- ZnO (wurtzite, along a): linear thermal expansion coefficient (experimental) 6.5 10⁻⁶/K
- Pd (99.5% pure): linear thermal expansion coefficient (experimental) 12 10⁻⁶/K
- B4C (whisker, 293 to 1273 K): linear thermal expansion coefficient (experimental) 4.5 10⁻⁶/K
- C (diamond, 193 K): linear thermal expansion coefficient (experimental) 0.4 10⁻⁶/K
- Be (along c, 298 K): linear thermal expansion coefficient (experimental) 7.7 10⁻⁶/K
- TiC (film, 473 to 673 K): linear thermal expansion coefficient (experimental) 7.8 10⁻⁶/K
- Al6Si2O13 (ceramic, mullite, bulk density 2.82 g/cm3, 298 to 1073 K): linear thermal expansion coefficient (experimental) 4.8 10⁻⁶/K
- SiO2 (amorphous, film, ion-beam sputtered, as deposited): linear thermal expansion coefficient (experimental) 0.68 10⁻⁶/K
- Ca2Th(Si8O20) (tetragonal, along a, 1173 K): linear thermal expansion coefficient (experimental) 3.3 10⁻⁶/K
- Fe0.632Ni0.301Co0.068 (austenitic, slowly cooled from 1095 C, composition converted from wt%, 303 to 373 K): linear thermal expansion coefficient (experimental) 0.69 10⁻⁶/K
- Ta8ZrC9 (293 to 1773 K): linear thermal expansion coefficient (experimental) 7.5 10⁻⁶/K
- Cu (polycrystal, soft copper wire): linear thermal expansion coefficient (experimental) 17 10⁻⁶/K
- CrB2: linear thermal expansion coefficient (experimental) 7.5 10⁻⁶/K
- Al5BO9 (ceramic, along a, 777 to 1473 K): linear thermal expansion coefficient (experimental) 4.4 10⁻⁶/K
- BaTh(VO4)2 (monoclinic, along c, 1173 K): linear thermal expansion coefficient (experimental) 23 10⁻⁶/K
- LiH (298 to 373 K): linear thermal expansion coefficient (experimental) 43 10⁻⁶/K